{"formula": "ZnTe (direct, 300 K)", "source": "measured", "band gap [eV]": 2.26}
{"formula": "Na3Sb (n-type)", "source": "measured", "band gap [eV]": 1.1}
{"formula": "Ru2Ge3 (polycrystal, room-temperature modification, thermal gap, from intrinsic resistivity, resistivity vs temperature, 550 to 700 K)", "source": "measured", "band gap [eV]": 0.52}
{"formula": "GaInP2 (film, moderately ordered, order parameter about 0.25, exciton binding corrected, photoluminescence, 10 K)", "source": "measured", "band gap [eV]": 1.96}
{"formula": "BaSnO3 (perovskite)", "source": "measured", "band gap [eV]": 3.2}
{"formula": "C (Fd-3m, diamond, type II diamond, optical absorption edge)", "source": "measured", "band gap [eV]": 5.48}
{"formula": "Cs2FeGe3S8 (monoclinic)", "source": "measured", "band gap [eV]": 1.8}
{"formula": "NiO", "source": "measured", "band gap [eV]": 3.72}